Experimental results

| composition | Knoop hardness [kgf/mm²], lab-measured |
|---|---|
| SiO2 (100 g load, parallel to optic axis) | 710 |
| TiB2 | 3000 |
| MgO | 750 |
| Cr2B5 (120 g load) | 2150 |
| BN (cubic, HK 50) | 4700 |
| Si3N4 | 1720 |
| SiC (ceramic, alpha, 100 g load, sintered) | 2800 |
| LiF (Fm-3m, (001) face, rocksalt, along [110]) | 103 |
| TlCl (500 g load, <110> and <100>) | 12.8 |
| Si (300 K) | 1050 |
| BP (cubic, 298 K) | 3200 |
| AlN (P63mc) | 1230 |
| SiB6 (load 0.1 kgf) | 2300 |
| SiC | 2550 |
| B (100 g load) | 3340 |
| CaO (cubic) | 600 |
| AlN (wurtzite, 300 K) | 1200 |
| MgF2 | 430 |
| B4C (ceramic, 2 kg load) | 1997 |
| B (vapor deposited) | 2690 |
| NbB2 (hexagonal) | 2600 |
| TaC (cubic) | 1600 |
| Al2O3 | 2250 |
| ZrB2 (P6/mmm, AlB2 type, 100 g load) | 1560 |
| W (Im-3m, (110) face, bcc, along [001]) | 440 |
| SiC (alpha, abrasive grade, about 98% SiC) | 2480 |
| Mg3Si4O10(OH)2 (talc) | 12 |
| PbS (galena) | 70 |
| TaN | 1300 |
| CaCO3 (R-3c, calcite) | 135 |
| HfC (face-centered cubic) | 2300 |
| Sn (10 g load, mechanically polished) | 6.8 |